Experimental results

formula & method & linear thermal expansion coefficient [10⁻⁶/K] \\
\hline
Cr2(MoO4)3 (orthorhombic Sc2(WO4)3 type, along a, 673 to 973 K) & experiment & -0.72 \\
ZnS (hexagonal, in the basal plane) & experiment & 6.5 \\
Zn (along c, 93 to 133 K) & experiment & 64.4 \\
Mn (Im-3m, δ, 1410 to 1517 K) & experiment & 41.6 \\